Ce
Bandgap: 0 eV

Ce7Ni3
Bandgap: 0 eV